Experimental results

In the laboratory, HgTe (F-43m, at 700 nm, coloradoite) shows a reflectance of 34 %.
In the laboratory, PbSb2S4 (at 546 nm, zinkenite, in air; composition reported between PbSb2S4 and Pb6Sb14S27, along c) shows a reflectance of 43 %.
According to lab measurements, SiC (at 4000 nm, polished surface) has a reflectance of 18 %.
According to lab measurements, TlCl (at 52000 nm, residual-ray band) has a reflectance of 8.1 %.
According to lab measurements, Ag4MnSb2S6 (P21/c, at 640 nm, samsonite, R2, higher value of anisotropic polished section) has a reflectance of 27 %.
According to lab measurements, Au (at 450 nm, 1273 K) has a reflectance of 35 %.
According to lab measurements, Rh (at 488 nm) has a reflectance of 75 %.
In the laboratory, InSb (at 206.6 nm) shows a reflectance of 57 %.